{"formula": "Be3Al2Si6O18 (P6/mcc, beryl (emerald), synthetic emerald, Linde)", "source": "measured", "density [g/cm³]": 2.68}
{"formula": "NPCl2 (Pna21, poly(phosphonitrile chloride), orthorhombic, crystal density)", "source": "measured", "density [g/cm³]": 2.22}